Values from experiment

Measurements on Fe (α, to ε phase, onset under shock loading) yield a transition pressure of 13 GPa.

Measurements on Sr (to Sr-III, 300 K) yield a transition pressure of 26 GPa.

Measurements on Cs (tI4-Sn type (Cs-IV), to oC16 (Cs-V), 298 K) yield a transition pressure of 10 GPa.

Measurements on Cs (Im-3m, Cs-I, bcc, to Cs-II, fcc) yield a transition pressure of 2.2 GPa.

Measurements on TlS (TlS II (α-NaFeO2 type), to TlS III, distorted α-NaFeO2 type, on compression) yield a transition pressure of 10 GPa.

Measurements on Si (Cmce, Si-VI, to Si-VII (hcp)) yield a transition pressure of 42 GPa.

Measurements on Bi (lower of two calibration transitions) yield a transition pressure of 2.7 GPa.

Measurements on KF (Fm-3m, NaCl type, to CsCl type (coordination 6 to 8)) yield a transition pressure of 4 GPa.

Measurements on Sm (hP4, to hR24) yield a transition pressure of 11 GPa.

Measurements on KCN (between modifications II and IV, 193 K) yield a transition pressure of 1.7358 GPa.

By experiment, one obtains for GaN (P63mc, wurtzite, to unidentified high-pressure structure) a transition pressure of 47 GPa.

Measurements on Si (Fd-3m, diamond (Si-I), to β-Sn type (Si-II), 298 K) yield a transition pressure of 10.3 GPa.

By experiment, one obtains for P (rhombohedral, to simple cubic) a transition pressure of 10 GPa.

Measurements on O2 (C2/m, α, to orthorhombic δ phase (Fmmm), low temperature, approximate) yield a transition pressure of 3 GPa.

By experiment, one obtains for CaS (Fm-3m, NaCl type, to CsCl type) a transition pressure of 40 GPa.

Measurements on Pb (P63/mmc, hcp, to bcc, on compression) yield a transition pressure of 109 GPa.

By experiment, one obtains for RbI a transition pressure of 0.3972 GPa.

By experiment, one obtains for CdAl2Se4 (tetragonal, chalcopyrite type, to disordered rock-salt, 80 K) a transition pressure of 9.1 GPa.

Measurements on K (Im-3m, bcc, to fcc (cF4, Cu type), 298 K) yield a transition pressure of 11.4 GPa.

Measurements on NiF2 (P42/mnm, powder, rutile, to orthorhombic Pnnm, continuous) yield a transition pressure of 1.83 GPa.

By experiment, one obtains for In2O3 (Ia-3, cubic bixbyite, to Rh2O3-II-type orthorhombic Pbcn, onset on compression, bulk sample, 298 K) a transition pressure of 31 GPa.

By experiment, one obtains for KTl (oC48-KTl type, to NaTl type, 298 K) a transition pressure of 2 GPa.

Measurements on ZnSe (F-43m, zinc-blende, to NaCl structure, 298 K) yield a transition pressure of 13.5 GPa.

Measurements on Ge (Fd-3m, cubic diamond, to tetragonal beta-Sn structure) yield a transition pressure of 10.8 GPa.

By experiment, one obtains for HfO2 (P21/c, powder, monoclinic baddeleyite, to orthorhombic I (Pbca), first appearance on compression, sluggish, 298 K) a transition pressure of 5.9 GPa.

By experiment, one obtains for AlPO4 (α (berlinite), to orthorhombic o-AlPO4) a transition pressure of 13 GPa.

Measurements on Hg0.91Mn0.09Te (F-43m, zincblende, to cinnabar) yield a transition pressure of 2.4 GPa.

Measurements on PbSe (Fm-3m, NaCl type, to CsCl type (coordination 6 to 8)) yield a transition pressure of 16 GPa.

By experiment, one obtains for Zn0.888Be0.112Se (F-43m, zinc blende, to rock salt (metallic), onset, increasing pressure, 298 K) a transition pressure of 19.5 GPa.

Measurements on H2O (ice VI, to ice VII, increasing pressure, 315 K) yield a transition pressure of 2.25 GPa.

By experiment, one obtains for KI (Fm-3m, rock-salt, to CsCl structure, approximate) a transition pressure of 1.9613 GPa.

Measurements on CsCl (CsCl type, to a structure with coordination above 8) yield a transition pressure of 65 GPa.